Laboratory data

W (273 K) | experimental | resistivity 4.8 μΩ cm
Gd (hexagonal, 298 K) | experimental | resistivity 131 μΩ cm
Pt (273 K) | experimental | resistivity 9.8 μΩ cm
Rb (bcc, 298 K) | experimental | resistivity 13 μΩ cm
Pt0.916W0.084 (92 wt% Pt, 8 wt% W) | experimental | resistivity 68 μΩ cm
Cu0.7Zn0.3 (brass, nominal 70/30 composition, 273 K) | experimental | resistivity 5.9 μΩ cm
TaSi2 (film, co-deposited near-stoichiometric polycrystalline film, annealed above 700 C, 298 K) | experimental | resistivity 40 μΩ cm
Ho (P63/mmc, polycrystal, hcp, 1273 K) | experimental | resistivity 195 μΩ cm
W (Im-3m, bcc, 300 K) | experimental | resistivity 5.4 μΩ cm
TaB2 (hexagonal) | experimental | resistivity 14 μΩ cm
ZrN (Fm-3m, rocksalt, 298 K) | experimental | resistivity 24 μΩ cm
Tl (ideal, residual resistivity subtracted, 250 K) | experimental | resistivity 14 μΩ cm